Ta (empirical value) was studied experimentally, and its electron–phonon coupling constant equals 0.65.

As measured, Ga (amorphous, tunnelling) is found to have an electron–phonon coupling constant of 1.62.